Reported measurements

composition	unit cell (experimental)
Ce2O3 (θ, hexagonal)	a = 3.89 Å, c = 6.059 Å